LiGaGe2Se6 (orthorhombic) | measured | band gap 2.64 eV
GaN (direct, approximate, 300 K) | measured | band gap 3.5 eV
Rb2Sn2S8 | measured | band gap 2.16 eV
GaAs0.23Sb0.77 (polycrystal, photoconductivity, 300 K) | measured | band gap 0.62 eV